compound, source, magnetic order
"LaMnO3 (O'-orthorhombic perovskite, A-type order)", experimental, antiferromagnetic
Yb3Pt4 (R-3), experimental, antiferromagnetic
CoCO3 (weak ferromagnetism), experimental, antiferromagnetic
PrCo2B2, experimental, ferromagnetic
"EuTe (ferromagnetic (111) planes, alternating NSNS)", experimental, antiferromagnetic
Ce0.6La0.4Ru2Si2, experimental, antiferromagnetic
SmCo3NiB, experimental, ferromagnetic
"HoBa2Cu3O7 (Ho ordering, imperfect)", experimental, antiferromagnetic
"Sr2Mn3As2O2 (Mn2 sublattice, G-type; Mn1 only short-range order)", experimental, antiferromagnetic
"Mn0.98CoGe1.02 (polycrystal, below the martensitic transition, nominal composition)", experimental, ferromagnetic
Na2Co3(OH)2(VO4)2, experimental, antiferromagnetic
Cr5Te8, experimental, ferromagnetic